| compound | Pockels coefficient [pm/V], experimental |
|---|---|
| InP (at 1060 nm, r41, clamped) | 1.34 |
| KH2AsO4 (I-42d, at 546 nm, tetragonal, r41, 298 K) | 12.5 |
| BaTiO3 (at 633 nm, tetragonal, r33, unclamped) | 105 |
| LiTaO3 (at 3390 nm, r33, clamped) | 27 |
| NH4H2PO4 (r63, low frequency (unclamped)) | -8.5 |
| Ca2Nb2O7 (at 632.8 nm, r63, clamped, at 60 MHz, 298 K) | 0.9 |
| LiNbO3 (r33) | 30.4 |
| LiNbO3 (at 500 nm, r33) | 30.8 |
| Pb0.79La0.21Ti0.9475O3 (film, at 632.8 nm, effective linear coefficient r, transverse field, in-plane poled, nominal composition) | 81 |
| LiNbO3 (at 633 nm, r13 (r113), unclamped, about 10 kHz) | 9.6 |
| BaTiO3 (r33) | 97 |
| LiNbO3 (at 630 nm, r51, 298 K) | 32.6 |
| CdS (greenockite, r33) | 2.9 |
| KH2PO4 (paraelectric, r63, clamped, 298 K) | 9.5 |
| LiNbO3 (at 633 nm, r22) | 6 |
| Bi4Ge3O12 (at 630 nm, cubic, r41) | 0.95 |
| KNbO3 (at 632.8 nm, mm2, r51, unclamped) | 120 |
| In0.84Ga0.16As0.34P0.66 (F-43m, at 1320 nm, zincblende, r41) | 1.44 |
| GaAs (at 10600 nm, zincblende, r41, unclamped) | 1.6 |
| CdS (P63mc, at 1150 nm, wurtzite, r42) | 2 |
| LiNbO3 (at 633 nm, r222 (r22), unclamped, absolute value, congruent doped with 0.12 mol% In, 298 K) | 6.2 |
| CdTe (at 3390 nm, r41, unclamped, magnitude only) | 6.8 |
| KH2PO4 (r63) | -10.7 |
| LiTaO3 (trigonal, r13) | 5.7 |